## K2WO4
Measured results
density: 4.208 g/cm³

## W (wire, given as specific gravity)
Measured results
density: 19.3 g/cm³

## Co(NO3)2(H2O)6 (288 to 298 K)
Measured results
density: 1.88 g/cm³

## WC (theoretical full density)
Measured results
density: 15.8 g/cm³

## BaAl2(CO3)2(OH)4(H2O)3 (P-1, hydrodresserite)
Measured results
density: 2.8 g/cm³

## NdP5O14 (P21/c, monoclinic I)
Measured results
density: 3.5 g/cm³

## CaBa(CO3)2 (alstonite)
Measured results
density: 3.71 g/cm³

## Pt0.807Ru0.193
Measured results
density: 19.96 g/cm³

## FeP
Measured results
density: 6.24 g/cm³

## MnSiO3 (rhodonite, 298 K)
Measured results
density: 3.71 g/cm³

## Mg(NO3)2(H2O)6 (given as specific gravity)
Measured results
density: 1.64 g/cm³

## Nd2Te3
Measured results
density: 7 g/cm³

## K (listed as specific gravity)
Measured results
density: 0.86 g/cm³

## LaBr3 (Ce- or Pr-doped)
Measured results
density: 5.1 g/cm³

## Cu (commercial purity, 1073 K)
Measured results
density: 8.54 g/cm³

## Na1.87Mg1.18Si4.94O12 (garnet, 298 K)
Measured results
density: 3.606 g/cm³

## Pu2C3 (body-centred cubic, theoretical (X-ray) density)
Measured results
density: 12.7 g/cm³

## Rb2CrCl3Br
Measured results
density: 3.26 g/cm³

## Ca2MnAl2BSi4O15(OH) (manganaxinite)
Measured results
density: 3.31 g/cm³

## NpN (cubic)
Measured results
density: 14.19 g/cm³

## Ca2.2Na0.7K0.3Al5.5Si18.6O48(H2O)14.5 (epistilbite, natural mineral, Elba)
Measured results
density: 2.22 g/cm³

## Ca2Mn7Si10O28(OH)2(H2O)5 (P-1, inesite)
Measured results
density: 3.033 g/cm³

## Pb4Cu4Cl8(OH)8(H2O) (cumengite)
Measured results
density: 4.67 g/cm³

## Na2Mg3Al2Si8O22(OH)2 (C2/m, glaucophane II, 298 K)
Measured results
density: 2.968 g/cm³